By experiment, one obtains for Ba3.51Sr5.49KNaNb20O60 (ceramic, tetragonal tungsten bronze) a unit cell of a = 12.46 Å, c = 3.95 Å.

By experiment, one obtains for Fe3Th (hexagonal) a unit cell of a = 5.22 Å.

Measurements on LaMn2Ge2 (I4/mmm, powder, ThCr2Si2 type) yield a unit cell of a = 4.2 Å, c = 10.98 Å.

By experiment, one obtains for TiO2 (tetragonal) a unit cell of a = 4.58 Å, c = 2.95 Å.

By experiment, one obtains for Rb3Sb (P63/mmc, Na3As type) a unit cell of a = 6.28 Å.

Measurements on Cu2SiS3 (high-temperature phase, 298 K) yield a unit cell of a = 3.68 Å, c = 6 Å.

Measurements on Sn (Fd-3m, diamond cubic, phase stable below 13.2 C) yield a unit cell of a = 6.49 Å.

Measurements on NaZrS2 (R-3m, powder, Ia (α-NaFeO2 type)) yield a unit cell of a = 3.67 Å, c = 20.35 Å.